- Li (in contact with garnet LLZNO): heat of fusion (experimental) 3 kJ/mol
- AgBr: heat of fusion (experimental) 9.2 kJ/mol
- Cd (P63/mmc, hcp): heat of fusion (experimental) 6.1 kJ/mol
- FeBr2: heat of fusion (experimental) 43 kJ/mol
- AsCl3: heat of fusion (experimental) 10 kJ/mol
- CaI2: heat of fusion (experimental) 42 kJ/mol
- Tm (hP): heat of fusion (experimental) 17 kJ/mol
- K2S (cubic): heat of fusion (experimental) 16 kJ/mol
- Li2CO3: heat of fusion (experimental) 41 kJ/mol
- Rb (Im-3m, bcc): heat of fusion (experimental) 2.2 kJ/mol
- NaNO3: heat of fusion (experimental) 15 kJ/mol
- P4O10: heat of fusion (experimental) 48 kJ/mol